Measured properties

UO3 (δ, cubic) | measured | unit cell a = 4.16 Å
SnI4 (cubic) | measured | unit cell a = 12.225 Å
KCuCl3 | measured | unit cell b = 13.87 Å, c = 4.05 Å
YPtSn (P-62m, Fe2P type) | measured | unit cell a = 7.433 Å, c = 3.992 Å
CeSCl (powder, orthorhombic, α-CeSI type) | measured | unit cell a = 7 Å, b = 13.46 Å, c = 6.76 Å
AgBiSe2 (Fm-3m, disordered NaCl type, 573 K) | measured | unit cell a = 5.887 Å
Te(OH)6(TlH2PO4)2 | measured | unit cell a = 6.285 Å, b = 14.74 Å, c = 7.844 Å
Np(BH4)4 (P42/nmc, 130 K) | measured | unit cell a = 8.559 Å, c = 6.017 Å
MnWO4 (huebnerite, wolframite type) | measured | unit cell a = 4.834 Å, b = 5.758 Å, c = 4.999 Å
Al2TiO5 (powder, orthorhombic) | measured | unit cell b = 9.43 Å
Ca (Im-3m, bcc, 773 K) | measured | unit cell a = 4.474 Å
Gd3MnB7 (298 K) | measured | unit cell a = 3.488 Å, b = 15.875 Å, c = 9.399 Å
Pt | measured | unit cell a = 3.92 Å
CaFe2As2 (I4/mmm, tetragonal, 297 K) | measured | unit cell a = 3.872 Å, c = 11.73 Å
Cr2U2O9 | measured | unit cell a = 4.857 Å, b = 11.692 Å, c = 5.074 Å
Fe0.1301Zn0.8699 (P63mc, powder, delta) | measured | unit cell a = 12.759 Å, c = 57.1 Å
GaTe (β, hexagonal) | measured | unit cell a = 4.06 Å, c = 16.96 Å
Tl2CaBa2Cu2O8 (2122, pseudo-tetragonal) | measured | unit cell a = 5.44 Å, c = 29.6 Å
Sm3Fe26.7V2.3 (Nd3(Fe,Ti)29 type) | measured | unit cell a = 10.605 Å, b = 8.546 Å, c = 9.708 Å
Y3Fe5O12 (garnet) | measured | unit cell a = 12.376 Å
Mg(NH3)6(ClO4)2 (J1_1 type) | measured | unit cell a = 11.55 Å
LiZnP (F-43m, MgAgAs type) | measured | unit cell a = 5.779 Å
Th6Mn23 (f.c.c.) | measured | unit cell a = 12.523 Å
Ca2.36Na0.82K0.33Al5.58Si12.35O36(H2O)16.14 (levyne) | measured | unit cell a = 13.337 Å, c = 22.953 Å